Reported measurements

## BaF2 (Fm-3m, fluorite, Hill average of single-crystal constants, 298 K)
Measured results
Poisson's ratio: 0.309

## Ti (polycrystal, typical value, isotropic, 298 K)
Measured results
Poisson's ratio: 0.31

## U (polycrystal, α-rolled at 600 C, 298 K)
Measured results
Poisson's ratio: 0.2

## Al
Measured results
Poisson's ratio: 0.353